[measured] Mg2Al4Si5O18 (ceramic, cordierite, derived from measured Young's and shear moduli, 97% dense): Poisson's ratio = 0.312
[measured] Lu: Poisson's ratio = 0.27
[measured] Ni (nominal value): Poisson's ratio = 0.3
[measured] U (α): Poisson's ratio = 0.22
[measured] Th0.977Ca0.023O1.977 (ceramic, ThO2 + 0.5 wt% CaO, sintered, 373 K): Poisson's ratio = 0.281
[measured] P2O5 (amorphous, 293 K): Poisson's ratio = 0.29
[measured] SiC (ceramic, sintered, approximate typical value, density 3.1 g/cm3): Poisson's ratio = 0.16
[measured] PbTe (300 K): Poisson's ratio = 0.28
[measured] CeIrIn5 (nu_ca, stress along c, strain along a, derived from measured elastic moduli, along c, 295 K): Poisson's ratio = 0.27
[measured] Si: Poisson's ratio = 0.223
[measured] Ag (isotropic-solid value): Poisson's ratio = 0.354
[measured] U (polycrystal, rolled in α phase at 600 C, 298 K): Poisson's ratio = 0.2
[measured] (ZrO2)0.88(Y2O3)0.12 (Fm-3m, fluorite, Hill average from single-crystal constants, 298 K): Poisson's ratio = 0.317
[measured] Si3N4 (ceramic, hot isostatically pressed reaction-bonded): Poisson's ratio = 0.27
[measured] Ta (Im-3m, polycrystal, bcc, derived from measured elastic moduli): Poisson's ratio = 0.35
[measured] MgGa2O4 (Fd-3m, spinel, from measured stiffnesses, along [100], 295 K): Poisson's ratio = 0.346
[measured] Mg (hexagonal): Poisson's ratio = 0.29
[measured] Ta (quasi-isotropic, 298 K): Poisson's ratio = 0.3386
[measured] V: Poisson's ratio = 0.363
[measured] Pt (polycrystal, rod, 291 K): Poisson's ratio = 0.39
[measured] Si3N4 (β, nu_xy): Poisson's ratio = 0.35
[measured] La0.7Sr0.3MnO3 (film, from strain of epitaxial film on SrTiO3(001)): Poisson's ratio = 0.38
[measured] Sn (polycrystal, 99.8% Sn, annealed sheet): Poisson's ratio = 0.33
[measured] Gd (P63/mmc, hcp, 300 K): Poisson's ratio = 0.259